Experimental results

Researchers measured CaMgSi2O6 (diopside, natural, 298 K) and found that its thermal conductivity is 5.56 W/(m K).